Measured properties

## LaPt1.8Ge2.2 (P4/nmm)
Experimental results
superconducting temperature: 1.95 K

## Dy(Rh0.85Ru0.15)4B4 (I41/acd, LuRu4B4 type)
Experimental results
superconducting temperature: 4 K

## La70Al30 (amorphous)
Experimental results
superconducting temperature: 3.15 K

## Bi4O4S3
Experimental results
superconducting temperature: 8.6 K